| Crystal | $E_g$ (eV) |
|---|---|
| zinc molybdate (ZnMoO4) | 3.22 |
| Sb5O7I | 3.3 |